Laboratory data

NaClO3 (at 231 nm, 292 K) | measured | refractive index 1.6159
Na2SO4 (at 589 nm, thenardite) | measured | refractive index 1.476